{"formula": "Ta (Im-3m, bcc, for C)", "source": "measured", "diffusion prefactor D0 [cm²/s]": 0.0061}
{"formula": "Cr (for S, 1423 to 1523 K)", "source": "measured", "diffusion prefactor D0 [cm²/s]": 1.3}
{"formula": "GaAs (for S)", "source": "measured", "diffusion prefactor D0 [cm²/s]": 7900}
{"formula": "CoO (Fm-3m, rock salt, in 0.21 atm O2, for O, 1448 to 1833 K)", "source": "measured", "diffusion prefactor D0 [cm²/s]": 50}
{"formula": "Ni0.9Al0.1 (disordered Ni-rich solid solution, interdiffusion, Boltzmann-Matano, for Al)", "source": "measured", "diffusion prefactor D0 [cm²/s]": 0.151}
{"formula": "GaAs (intrinsic diffusivity, for Se)", "source": "measured", "diffusion prefactor D0 [cm²/s]": 3000}
{"formula": "TiO2 (extrinsic, in air, for Ti, 1173 to 1573 K)", "source": "measured", "diffusion prefactor D0 [cm²/s]": 0.064}
{"formula": "Ag (dilute impurity diffusion, for Cu)", "source": "measured", "diffusion prefactor D0 [cm²/s]": 1.2}
{"formula": "Ti (polycrystal, β, first term (A1) of two-exponential fit, for Fe, 1193 to 1923 K)", "source": "measured", "diffusion prefactor D0 [cm²/s]": 2.7}
{"formula": "U (Im-3m, polycrystal, γ, for Cu, 1060 to 1312 K)", "source": "measured", "diffusion prefactor D0 [cm²/s]": 0.00196}
{"formula": "Mo0.12U0.88 (γ, chemical interdiffusion, for Mo)", "source": "measured", "diffusion prefactor D0 [cm²/s]": 3.2}
{"formula": "Tl (β, for Tl, 503 to 553 K)", "source": "measured", "diffusion prefactor D0 [cm²/s]": 0.7}
{"formula": "InSb (for Zn)", "source": "measured", "diffusion prefactor D0 [cm²/s]": 5.5}
{"formula": "Si (intrinsic, for In)", "source": "measured", "diffusion prefactor D0 [cm²/s]": 269}
{"formula": "Zn (for Ga, along c, 513 to 676 K)", "source": "measured", "diffusion prefactor D0 [cm²/s]": 0.014}
{"formula": "CdO (for O, 873 to 1123 K)", "source": "measured", "diffusion prefactor D0 [cm²/s]": 8000000}
{"formula": "W0.75Mo0.25 (for Mo, 2173 to 2773 K)", "source": "measured", "diffusion prefactor D0 [cm²/s]": 0.18}
{"formula": "Mn0.097Ti0.903 (polycrystal, for Ti, 1133 to 1723 K)", "source": "measured", "diffusion prefactor D0 [cm²/s]": 0.019}
{"formula": "UO2 (Fm-3m, fluorite, nominally stoichiometric, for U)", "source": "measured", "diffusion prefactor D0 [cm²/s]": 0.65}
{"formula": "TlCl (for Tl, 563 to 673 K)", "source": "measured", "diffusion prefactor D0 [cm²/s]": 0.58}
{"formula": "InP (for Ag, 773 to 1173 K)", "source": "measured", "diffusion prefactor D0 [cm²/s]": 0.00036}
{"formula": "YbPO4 (I41/amd, zircon structure, 3He, synthetic, preferentially perpendicular to c, for He, in the basal plane)", "source": "measured", "diffusion prefactor D0 [cm²/s]": 388}
{"formula": "Pr (polycrystal, α, for Au, 923 to 1053 K)", "source": "measured", "diffusion prefactor D0 [cm²/s]": 0.043}
{"formula": "Ti (Im-3m, β, below about 1200 C, for Co)", "source": "measured", "diffusion prefactor D0 [cm²/s]": 0.013}
{"formula": "Ag0.97Ge0.03 (for Ag, 973 to 1123 K)", "source": "measured", "diffusion prefactor D0 [cm²/s]": 1.6}
{"formula": "Si (for Zn)", "source": "measured", "diffusion prefactor D0 [cm²/s]": 0.1}
{"formula": "Si (for Si, 1318 to 1663 K)", "source": "measured", "diffusion prefactor D0 [cm²/s]": 1460}
{"formula": "Nb (Im-3m, bcc, for Nb)", "source": "measured", "diffusion prefactor D0 [cm²/s]": 1.1}
{"formula": "Fe (Fm-3m, γ, for N)", "source": "measured", "diffusion prefactor D0 [cm²/s]": 0.043}
{"formula": "Ti3Ge0.5Si0.5C2 (Si-Ge interdiffusion coefficient at Matano composition, for Si-Ge, 1473 to 1773 K)", "source": "measured", "diffusion prefactor D0 [cm²/s]": 3000}
{"formula": "Al0.9557Mg0.0443 (polycrystal, for Zn, 688 to 848 K)", "source": "measured", "diffusion prefactor D0 [cm²/s]": 0.28}
{"formula": "Fe0.973Mn0.0152Si0.0119 (polycrystal, for Nb, 1354 to 1474 K)", "source": "measured", "diffusion prefactor D0 [cm²/s]": 1.4}